Values from experiment

formula & method & work function [eV] \\
\hline
W2C (hexagonal densely packed, effective work function, 1800 K) & experiment & 4.58 \\
ThB6 (thermionic) & experiment & 2.9 \\
Pt (film, field emitter array surface, before oxygen radical treatment) & experiment & 5.1 \\
In (polycrystal) & experiment & 3.8 \\
Pd (film) & experiment & 5.17 \\
Sb (mean of literature values, surface cleanliness less certain) & experiment & 4.56 \\
Re ((0001) face, highest value quoted for this orientation) & experiment & 5.5 \\
CrB2 & experiment & 3.18 \\
Th (Richardson work function) & experiment & 3.38 \\
Ba & experiment & 2.35 \\
TbB6 (conflicting value; 2.99 eV found on well-indexed samples) & experiment & 3.26 \\
Pt & experiment & 5.38 \\
Lu (polycrystal) & experiment & 3.33 \\
Ag & experiment & 4.63 \\
Ti (anode of vacuum diode at about 470 C, sum of cathode barrier and work-function difference) & experiment & 4.27 \\
Mo (1600 K) & experiment & 4.25 \\
W (approximate mid-value of reported values) & experiment & 4.6 \\
Mo (bcc) & experiment & 4.27 \\
Pd (Richardson value) & experiment & 4.99 \\
Mg (P63/mmc, hcp) & experiment & 3.66 \\
Ti (P63/mmc, hcp, 298.15 K) & experiment & 4.17 \\
Ni (film, polycrystalline film deposited at 77 K, sintered at 370 K) & experiment & 5.09 \\
Cu & experiment & 4.4 \\
BaO & experiment & 1.7 \\
Mo (mean of literature values) & experiment & 4.24 \\
Pd & experiment & 4.78 \\
Ir (Fm-3m, fcc, thermal work function) & experiment & 5.03 \\
W (Im-3m, (111) face, bcc) & experiment & 4.4 \\
Ni & experiment & 4.74 \\
Ti (approximate value) & experiment & 4.1 \\
V2O5 (film, polycrystalline thin film) & experiment & 7 \\
W ((15 15 2) face, stepped vicinal surface, 2300 K) & experiment & 5.05 \\